Measured properties

According to lab measurements, Pb (enthalpy of atomisation) has a cohesive energy of 195 kJ/mol.

In the laboratory, Zn (atomization enthalpy at 298 K, 298 K) shows a cohesive energy of 130.5 kJ/mol.